Values from experiment

## MgSiO3 (Pbca, enstatite, natural gem, contains some Fe)
Experimental results
density: 3.3 g/cm³

## In2Se3 (α, hexagonal)
Experimental results
density: 5.7 g/cm³

## As (α, 293 K)
Experimental results
density: 5.7 g/cm³

## BeMg3Al8O16 (taaffeite, mean specific gravity of gem material)
Experimental results
density: 3.6 g/cm³

## BeAl2O4 (Pnma, chrysoberyl, alexandrite variety, Cr-bearing)
Experimental results
density: 3.7 g/cm³

## Zn
Experimental results
density: 7.1 g/cm³

## CaAl4O7 (printed as relative density)
Experimental results
density: 2.9 g/cm³

## Se (α monoclinic, 293 K)
Experimental results
density: 4.4 g/cm³

## TlInAs2O7 (triclinic, calculated from X-ray cell)
Experimental results
density: 5.7 g/cm³

## K2Gd2(SO4)4(H2O)2 (289 K)
Experimental results
density: 3.5 g/cm³

## NbF5
Experimental results
density: 3.5 g/cm³

## Sb (grey (metallic))
Experimental results
density: 6.7 g/cm³

## Cu2GeS3 (low-temperature phase)
Experimental results
density: 4.5 g/cm³

## MgI2(H2O)6 (298 K)
Experimental results
density: 2.4 g/cm³

## Al2O3 (ceramic, α, theoretical density)
Experimental results
density: 4 g/cm³

## AlN
Experimental results
density: 3.3 g/cm³

## SrCrF4 (I-4c2)
Experimental results
density: 4.1 g/cm³

## Ce (specific gravity at 60/60 F)
Experimental results
density: 6.9 g/cm³

## FePO4(H2O)2 (given as specific gravity)
Experimental results
density: 2.9 g/cm³

## MnTi4(PO4)6 (R-3, calculated from X-ray cell)
Experimental results
density: 3.1 g/cm³

## Cu2MnGeS4 (orthorhombic)
Experimental results
density: 4.1 g/cm³

## Ta3B4 (Immm, Nb3B4 type)
Experimental results
density: 14 g/cm³

## V2O2(OH)3 (C2/m, häggite, from X-ray cell)
Experimental results
density: 3.5 g/cm³

## Be4TeO7 (F-43m, powder, cubic)
Experimental results
density: 4.2 g/cm³

## Ag (from specific gravity, average value)
Experimental results
density: 10 g/cm³

## BaSi2O4(OH)2(H2O)2 (P21/c, krauskopfite, calculated from X-ray cell)
Experimental results
density: 3.1 g/cm³

## Ti2O3 (R-3c, corundum type, 298 K)
Experimental results
density: 4.6 g/cm³

## SiO2 (seifertite)
Experimental results
density: 4.3 g/cm³

## AgBr (solid at melting point, 705 K)
Experimental results
density: 6 g/cm³

## W (Im-3m, bcc)
Experimental results
density: 19 g/cm³

## Ta4AlC3 (β (413 MAX phase), theoretical density from lattice parameters)
Experimental results
density: 13 g/cm³

## KF (Fm-3m, NaCl structure, 295 K)
Experimental results
density: 2.5 g/cm³